composition	diffusion prefactor D0 (lab-measured) [cm²/s]
MgO (for Be, 1273 to 1973 K)	1.41e-05
Mo (for N, 1373 to 2273 K)	0.21
Fe0.887O (53.0 at% O, for Fe, 1073 to 1383 K)	0.031
Ni(OH)2 (for Ni, 298 to 368 K)	2.5e-13
Ge (for Zn, 773 to 1073 K)	10
Ti0.951Co0.049 (for Ti, 1073 to 1723 K)	0.018
Fe (α, for N)	0.0047
Ag (for Sb)	0.17
Hf (P63/mmc, α, hcp, self-diffusion, for Hf, in the basal plane)	0.28
Al0.957Zn0.043 (for Zn, 633 to 883 K)	0.35
U (beta, for H, 971 to 1023 K)	0.00033
Fe (Im-3m, polycrystal, α, paramagnetic, for Ag, 1053 to 1173 K)	38
U (polycrystal, γ, for Cu, 1059 to 1312 K)	0.00196
Ni (from jump frequency in dilute Ni alloys, for H, 120 to 155 K)	0.00011
Y (P63/mmc, hcp, for C)	0.2
Ni0.53Sb0.47 (polycrystal, γ, for Sb, 1150 to 1373 K)	0.58
Fe0.9087Cr0.0913 (polycrystal, α, paramagnetic, for Fe, 1050 to 1098 K)	0.42
Ta (for D)	0.00049
CoO (for Co)	0.00215
KMg3AlSi3O10(OH)2 (phlogopite, cylindrical diffusion geometry, for Ar)	0.75
Al (for Al)	1.7
GaAs (5 s anneals, for Si, 873 to 1273 K)	0.0004
Co0.043Ni0.957 (polycrystal, contains 0.1-0.2% Mg, for Co, 1483 to 1643 K)	0.49
TlBr (for Br, 523 to 693 K)	1.227
Cd (for Cd, in the basal plane, 420 to 600 K)	0.183
Cu (Fm-3m, fcc, for H)	0.011
Cu0.37Zn0.63 (γ, chemical interdiffusion coefficient, for Zn, 648 to 923 K)	0.0114
Ag0.92Au0.08 (110mAg tracer, for Ag, 927 to 1218 K)	0.52
Cu (for H, 723 to 1188 K)	0.0113
Ti (Im-3m, β (bcc), low-temperature range of non-Arrhenius data, for Cr, 1173 to 1523 K)	0.005
Fe (polycrystal, fcc, for Co, 1223 to 1633 K)	0.77
Cu2O (polycrystal, for O, 1300 to 1390 K)	0.0065